Values from experiment

According to lab measurements, YBa2Cu3O7 (oxygen content 7-x) has a superconducting temperature of 92 K.